Values from experiment

| compound | hole mobility [cm²/(V s)], experimental |
|---|---|
| InP (F-43m, zincblende, guide value, 300 K) | 200 |
| ZnSe (cubic, 298 K) | 30 |